Measured properties

| composition | unit cell, measured |
|---|---|
| MgCaAl(PO4)2(OH)(H2O)4 (overite, orthorhombic) | a = 14.78 Å |
| H2 (hexagonal, solid parahydrogen, 2 K) | c = 6.13 Å |
| Sr2LaMn2O6.98 (tetragonal layered perovskite) | a = 3.87 Å, c = 19.96 Å |
| Fe3Al (cubic, cF16) | a = 5.793 Å |